Reported measurements

When LaCo4P9Ge3 (Im-3, powder, filled skutterudite) is measured, the unit cell is a = 7.929 Å.

When Ba0.57Ge2.86Cr1.14O8 (hollandite, tetragonal) is measured, the unit cell is a = 9.8 Å, c = 2.892 Å.

When Al2TiO5 (orthorhombic) is measured, the unit cell is a = 9.4 Å.

When Eu4Ti3O10 (Sr4Ti3O10 type) is measured, the unit cell is a = 3.9 Å, c = 28.1 Å.

When LuPdSn (P-62m, Fe2P type) is measured, the unit cell is a = 7.513 Å, c = 3.783 Å.

Researchers measured Al3Ti (I4/mmm, tetragonal) and found that its unit cell is a = 3.849 Å.

When Pr2SiO5 (RE2[SiO4]O structure type A) is measured, the unit cell is a = 9.253 Å, b = 7.301 Å, c = 6.934 Å.

When Mg1.0667Fe1.9V0.0333O4 (Fd-3m, ceramic, spinel, slowly cooled at 10 C/h) is measured, the unit cell is a = 8.372 Å.

Researchers measured H6CaFe(MoO4)4(PO4)(H2O)6 (melkovite) and found that its unit cell is a = 17.46 Å, b = 18.48 Å, c = 10.93 Å.

Researchers measured Li3K3Y7(BO3)9 and found that its unit cell is a = 20.743 Å, b = 6.387 Å, c = 17.474 Å.

When (NH4)2VF5(H2O) (Fm-3m, K2PtCl6 type (J1_1)) is measured, the unit cell is a = 8.44 Å.

When K5Mn2B2P5O19(OH)2 (monoclinic) is measured, the unit cell is a = 14.494 Å, b = 9.254 Å, c = 14.803 Å.